- Sr2IrO4 (I41/acd, powder, tetragonal): unit cell (lab-measured) a = 5.497 Å, c = 25.807 Å
- Al2O3 (θ): unit cell (lab-measured) a = 5.62 Å, b = 2.906 Å, c = 11.79 Å
- Ni2Si (δ): unit cell (lab-measured) a = 7.054 Å, b = 4.988 Å, c = 3.72 Å
- AgGdS2 (monoclinic AgYbS2 type): unit cell (lab-measured) a = 7.73 Å, b = 7.73 Å, c = 12.15 Å
- Er3Ge1.25S7 (hexagonal): unit cell (lab-measured) a = 9.615 Å, c = 5.86 Å
- SiI4: unit cell (lab-measured) a = 12.01 Å
- SmPb2BiS5 (orthorhombic): unit cell (lab-measured) a = 19.14 Å, b = 23.89 Å, c = 4.09 Å
- LiGaSiS4 (monoclinic): unit cell (lab-measured) a = 6.8 Å, b = 60.067 Å, c = 6.795 Å
- Rb2SnBr6 (Fm-3m, K2PtCl6 type (J1_1)): unit cell (lab-measured) a = 10.6 Å
- YB66: unit cell (lab-measured) a = 23.44 Å
- Ca5H2Si6O18(H2O)6 (plombierite): unit cell (lab-measured) a = 11.24 Å, b = 28 Å, c = 7.3 Å
- Pb7As9S20 (rathite III): unit cell (lab-measured) a = 24 Å, b = 7.91 Å, c = 8.43 Å
- (NH4)4Mo8O26(H2O)4 (triclinic): unit cell (lab-measured) b = 10.603 Å
- NaFeAs (P4/nmm, anti-PbFCl structure, Na-deficient): unit cell (lab-measured) a = 3.949 Å, c = 7.04 Å
- Pb2UO2(TeO3)3: unit cell (lab-measured) a = 11.605 Å, b = 13.389 Å, c = 6.981 Å
- EuTe (Fm-3m, NaCl type, 298 K): unit cell (lab-measured) a = 6.6 Å